Experimental results

Researchers measured SbOF (M, shortest Sb(III)-F distance, for Sb-F) and found that its bond length is 2 Å.

When Ba2NiF6 (tetragonal, longer of two Ni-F distances, for Ni-F) is measured, the bond length is 2 Å.

When NaK2FeF6 (for Fe-F) is measured, the bond length is 1.9 Å.

When NaBrO3 (P213, cubic, for Na-O) is measured, the bond length is 2.4 Å.

When K3N(SO3)3(H2O)2 (Pnma, S(3) site, for N-S) is measured, the bond length is 1.7 Å.

Researchers measured Na1.67Mg0.67Al10.33O17 (β″-alumina, Al(2)-O(4), tetrahedral site partly occupied by Mg, for Al-O) and found that its bond length is 1.9 Å.

Researchers measured VS (NiAs type, for V-S) and found that its bond length is 2.4 Å.

When CdSe (for Cd-Se) is measured, the bond length is 2.6 Å.

Researchers measured SrTaO2N (I4/mcm, powder, tetragonal perovskite, mixed O/N site, two of six bonds, for Ta-(O,N)) and found that its bond length is 2 Å.

When I2 (for I-I) is measured, the bond length is 2.7 Å.

When P2O5 (amorphous, bridging bond, for P-O) is measured, the bond length is 1.6 Å.

Researchers measured PdCoO2 (R-3m, delafossite, for Pd-Pd, in the basal plane) and found that its bond length is 2.8 Å.

When KSeCN (within linear SeCN- ion, for Se-C) is measured, the bond length is 1.8 Å.

When NaMnHP2O7 (shortest P-O distance, for P-O) is measured, the bond length is 1.5 Å.

Researchers measured Sn4P3 (R-3m, As3Sn4 type, for Sn-P) and found that its bond length is 2.7 Å.

When Rb2Cu(SO4)2(H2O)6 (Tutton salt, Cu-O(9), shortest bond, for Cu-O, 298 K) is measured, the bond length is 2 Å.